Values from experiment

- NaI (Fm-3m, NaCl structure, 298 K): Grüneisen parameter (measured) 1.66
- RbCl (Fm-3m, NaCl structure, 298 K): Grüneisen parameter (measured) 1.57
- Cu (from measured expansion, compressibility, heat capacity, 298 K): Grüneisen parameter (measured) 1.96
- Ca (heat capacity taken from Debye model, 298 K): Grüneisen parameter (measured) 1.09
- Ta: Grüneisen parameter (measured) 1.8
- NaI (at normal volume (V/V0 = 1)): Grüneisen parameter (measured) 1.59
- AgCl (298 K): Grüneisen parameter (measured) 1.9
- Cr: Grüneisen parameter (measured) 1.5
- NiFe2O4 (trevorite): Grüneisen parameter (measured) 1.24
- RbI (Fm-3m, rock-salt, thermodynamic, from thermal expansion, compressibility and specific heat): Grüneisen parameter (measured) 1.51
- Co (derived from expansion, compressibility and heat capacity): Grüneisen parameter (measured) 1.87
- NaCl (300 K): Grüneisen parameter (measured) 1.6275
- W (Im-3m, bcc): Grüneisen parameter (measured) 1.62
- Ca (from cV/beta extrapolated to 0 K): Grüneisen parameter (measured) 1.16
- EuO (Fm-3m, lattice Grüneisen constant): Grüneisen parameter (measured) 1.9
- Na: Grüneisen parameter (measured) 1.17
- NaCl (Fm-3m, NaCl structure, low-temperature limit (T to 0 K)): Grüneisen parameter (measured) 0.9
- KF: Grüneisen parameter (measured) 1.52
- CaMgSi2O6 (clinopyroxene, 298 K): Grüneisen parameter (measured) 1.06
- ZnO (zincite, 298 K): Grüneisen parameter (measured) 0.814
- Ar (Fm-3m, fcc, low-temperature limit): Grüneisen parameter (measured) 2.7
- SiO2 (amorphous, 298 K): Grüneisen parameter (measured) 0.037
- RbF: Grüneisen parameter (measured) 1.28
- KCl (polycrystal, lattice part, low-temperature limit): Grüneisen parameter (measured) 0.32
- CoO (Fm-3m, rock salt, 300 K): Grüneisen parameter (measured) 2.195
- ZnTe (F-43m, zincblende, low-temperature limit, from thermal expansion): Grüneisen parameter (measured) 0.07
- KCoF3 (Pm-3m, cubic perovskite, thermodynamic, from expansion, bulk modulus and heat capacity, 298 K): Grüneisen parameter (measured) 1.559
- Al (from cV/beta extrapolated to 0 K): Grüneisen parameter (measured) 2.1
- H2O (hexagonal ice, thermodynamic, from measured expansion, bulk modulus and heat capacity, 257 K): Grüneisen parameter (measured) 0.585
- Co (from expansion, compressibility and heat capacity, 298 K): Grüneisen parameter (measured) 1.87
- Ag (high-temperature harmonic limit, corrected to fixed volume): Grüneisen parameter (measured) 2.35
- GeS2 (amorphous, 10 K): Grüneisen parameter (measured) 1.2